Laboratory data

formula & method & bond length [Å] \\
\hline
C (graphite, for C-C) & experiment & 1.421 \\
Dy4B4O11F2 (C2/c, shortest Dy-F, Dy1 site, for Dy-F, 293 K) & experiment & 2.423 \\
NaAlSiO4 (zeolite A, mean over the AlO4 tetrahedron, for Al-O) & experiment & 1.731 \\
H2O (ice II, average hydrogen-bond length, for O-O, 110 K) & experiment & 2.8 \\
ErRh4B4 (P42/nmc, primitive tetragonal, for Er-Rh) & experiment & 2.93 \\
(NH4)3ZrF7 (average Zr-F, seven-coordinate Zr, dynamically disordered, for Zr-F) & experiment & 2.02 \\
Y3Ga5O12 (Ia-3d, garnet, shorter of two Y-O distances, for Y-O) & experiment & 2.3383 \\
Ba2CuO2Cl (R-3m, for Ba-O) & experiment & 2.57 \\
Ni3S2 (R32, powder, low-temperature modification (heazlewoodite), shortest Ni-Ni, between neighbouring chains, for Ni-Ni) & experiment & 2.46 \\
NaNO3 (R-3c, calcite type, for N-O, 298 K) & experiment & 1.245 \\
NH4H2PO4 (disordered half-hydrogen model, for O-H) & experiment & 1.07 \\
P2O5 (amorphous, bridging bond, for P-O) & experiment & 1.581 \\